Laboratory data

AgFe2S3 (Cmce, at 420 nm, sternbergite, R1, lower reflectance of anisotropic section) | lab-measured | reflectance 27.2 %
Rh (at 1600 nm) | lab-measured | reflectance 90 %
Ni (film, at 10000 nm) | lab-measured | reflectance 98.1 %
Pb9Sb8S21 (C2/c, at 580 nm, R2 polarisation) | lab-measured | reflectance 42.3 %
HgS (at 1000 nm, cinnabar, mean over grains, unpolarised light, polished ore section) | lab-measured | reflectance 25.4 %
W (at 10000 nm, band 9-11 um, 298 K) | lab-measured | reflectance 95.5 %
Pb2Ag3Sb3S8 (at 480 nm, diaphorite) | lab-measured | reflectance 43.8 %
CuFe2S3 (Pnma, at 640 nm, cubanite, R1, polished section) | lab-measured | reflectance 40.7 %